Experiment gives Pu (100 K) a thermal conductivity of 3.3 W/(m K).